WO3 (γ, commercial sample) was studied experimentally, and its monoclinic angle β equals 90.5 °.
As measured, LiBaVF6 (LiBaCrF6 type) is found to have a monoclinic angle β of 91 °.
As measured, K2V2P8O24 (Ga2K2P8O24 type) is found to have a monoclinic angle β of 101.19 °.
As measured, SOCl2 is found to have a monoclinic angle β of 100.1 °.
Np4O4S3 (monoclinic) was studied experimentally, and its monoclinic angle β equals 118 °.
K2Au2GeS4 (monoclinic) was studied experimentally, and its monoclinic angle β equals 114.33 °.
As measured, Cu2FeGeTe4 (monoclinic) is found to have a monoclinic angle β of 89.261 °.
Mg3Al4Si3BeO16 (surinamite-1M) was studied experimentally, and its monoclinic angle β equals 109.3 °.
Ag3Pb10Sb8As11S40 (barikaite) was studied experimentally, and its monoclinic angle β equals 98.926 °.
Cu2Te (α_I (monoclinic), phase stable RT-448 K) was studied experimentally, and its monoclinic angle β equals 120 °.
As measured, Na2In2GeS6 (monoclinic) is found to have a monoclinic angle β of 108.64 °.
As measured, NH4CuCl3 is found to have a monoclinic angle β of 96.47 °.